Experimental results

Measurements on NH4Cl (at 589 nm, cubic, 298 K) yield a refractive index of 1.6. By experiment, one obtains for CaB2O4(H2O) (at 589 nm, korzhinskite, greatest principal value) a refractive index of 1.7.